Laboratory data

By experiment, one obtains for Ni (99.0% min purity, 373 K) a thermal conductivity of 83.7 W/(m K).
Measurements on Mg2SiO4 (ceramic, forsterite, 4-12% porosity, 1273 K) yield a thermal conductivity of 2 W/(m K).
By experiment, one obtains for SnTe (300 K) a thermal conductivity of 9.1 W/(m K).
Measurements on Ba7.65Ga14.51Si31.84 (Pm-3n, polycrystal, 5.6e+20 carriers per cm³, type-I clathrate, total, n-type, sintered, 298 K) yield a thermal conductivity of 1.75 W/(m K).
By experiment, one obtains for PbTe (Fm-3m, rocksalt, 105 K) a thermal conductivity of 6.8 W/(m K).
By experiment, one obtains for GaAs (undoped, 298 K) a thermal conductivity of 44 W/(m K).
Measurements on CdS (greenockite, along c) yield a thermal conductivity of 16 W/(m K).
Measurements on CaF2 (crystal with cracks, 373 K) yield a thermal conductivity of 7.99 W/(m K).
Measurements on TiO1.04 (173 K) yield a thermal conductivity of 5.4 W/(m K).
By experiment, one obtains for Pb a thermal conductivity of 37.4 W/(m K).
By experiment, one obtains for Al (873 K) a thermal conductivity of 225 W/(m K).
By experiment, one obtains for ZnSe (298 K) a thermal conductivity of 17 W/(m K).
Measurements on PuP (293 K) yield a thermal conductivity of 5.86 W/(m K).
Measurements on WC yield a thermal conductivity of 60.2 W/(m K).
By experiment, one obtains for B4C (ceramic, rhombohedral, indicative value, 1273 K) a thermal conductivity of 20 W/(m K).
By experiment, one obtains for Ga (along b, 173.2 K) a thermal conductivity of 91 W/(m K).
Measurements on YBa2Cu3O7 (melt-textured, in the basal plane, 110 K) yield a thermal conductivity of 21 W/(m K).
By experiment, one obtains for SiO2 (amorphous, film, plasma-enhanced CVD, density 2100 kg/m3, 298 K) a thermal conductivity of 1.13 W/(m K).
Measurements on Cu (specimen 1, 326 K) yield a thermal conductivity of 401.4 W/(m K).
Measurements on NbC (273 K) yield a thermal conductivity of 18.4 W/(m K).
By experiment, one obtains for Na0.27Ca0.73Al1.73Si2.27O8 (bytownite, bulk average, natural mineral, from water-saturated powder) a thermal conductivity of 1.47 W/(m K).
Measurements on Ta (600 K) yield a thermal conductivity of 58.8 W/(m K).
By experiment, one obtains for Be (polycrystal, annealed extrusion) a thermal conductivity of 159 W/(m K).
Measurements on Mo2Ti2AlC3 (polycrystal, hot-pressed, 99% dense, 300 K) yield a thermal conductivity of 6.82 W/(m K).